Values from experiment

- CsI (cubic, 298 K): elastic constant C44 (experimental) 6.3 GPa